NH4Cl (solid, 298 K) was studied experimentally, and its density equals 1.5 g/cm³.
SrCd11 (I41/amd, powder, BaCd11 type, X-ray density) was studied experimentally, and its density equals 7.9 g/cm³.
As measured, (NH4)4P2O7 (C2/c) is found to have a density of 1.6 g/cm³.
Mg3SiO4F2 (norbergite) was studied experimentally, and its density equals 3.1 g/cm³.